Measured properties

compound & method & smallest direct gap [eV] \\
\hline
CdIn2Se4 (P-42m, α, optical absorption) & experiment & 1.64 \\
Ga2O3 (β, E parallel to c, Mg-doped, (010) crystal, polarized transmittance, along c, 298 K) & experiment & 4.48 \\
Si (crystalline silicon, E0' transition) & experiment & 3.35 \\
Si (Fd-3m, diamond) & experiment & 3.48 \\
SnO & experiment & 2.27 \\
Si (Fd-3m, diamond, onset of direct transitions) & experiment & 3.45 \\
ZnIn2Te4 (unpolarized reflection, 85 K) & experiment & 1.9 \\
GaP (F-43m, sphalerite, 0 K) & experiment & 2.87 \\
Cu2S (film, γ, transmission and reflection, 300 K) & experiment & 1.7 \\
FeSi2 (film, β, direct, extrapolated to 0 K, optical absorption, 0 K) & experiment & 0.89 \\
GaP (F-43m, zincblende, at zone centre, 0 K) & experiment & 2.8 \\
MnTe (P63/mmc, NiAs type, approximate) & experiment & 1.3 \\